Reported measurements

PuBi (fcc) by measurement -> unit cell a = 6.351 Å
Ba(Fe0.5Ta0.5)O3 (perovskite) by measurement -> unit cell a = 4.056 Å
K2TaF7 (K2NbF7 type) by measurement -> unit cell a = 5.85 Å, b = 12.67 Å, c = 8.5 Å
Na3Nd(PO4)2 (orthorhombic) by measurement -> unit cell a = 15.874 Å, b = 13.952 Å, c = 18.47 Å